Task: give the experimental result for CaU(UO2)2(CO3)O4(OH)(H2O)7 (wyartite).
Answer: unit cell a = 11.27 Å, b = 7.11 Å, c = 20.81 Å

Q: What unit cell has been measured for TiC (Fm-3m, NaCl type, bulk)?
A: a = 4.33 Å.

Task: give the experimental result for W2C (hexagonal (L'3)).
Answer: unit cell a = 2.98 Å, c = 4.71 Å

Task: give the experimental result for CuPbAsS3 (seligmanite, 298 K).
Answer: unit cell a = 8.08 Å, b = 8.74 Å, c = 7.63 Å

Task: give the experimental result for TlLuTe2 (R-3m, α-NaFeO2 type).
Answer: unit cell a = 4.41 Å, c = 24.26 Å

Q: What unit cell has been measured for (NH4)Al(SO4)2(H2O)12 (cubic)?
A: a = 12.24 Å.

Task: give the experimental result for Mn0.25NbS2 (powder, hexagonal, 293 K).
Answer: unit cell a = 6.67 Å, c = 12.49 Å

Task: give the experimental result for C (fcc fullerene).
Answer: unit cell a = 14.15 Å